Values from experiment

| compound | static permittivity, measured |
|---|---|
| Ba4Nd9.233Bi0.1Ti18O54 (ceramic, microwave frequency) | 90.71 |
| K1.2Li0.8Nb2O6 (tetragonal (4mm), in the basal plane) | 309 |
| Pr2O3 (film) | 31 |
| Pb0.95(Ag0.025Bi0.025)(Zr0.52Ti0.48)O3 (ceramic, eps33 at constant stress, along poling axis, along c) | 1580 |
| Ba2Ti9O20 (at 4 GHz) | 40 |
| Ta2O5 (film, deposited at room temperature, 165 nm thick) | 23 |
| RbTiOPO4 (at 100 kHz, along c) | 18 |
| Si3N4 (film, RF vapor phase film) | 6 |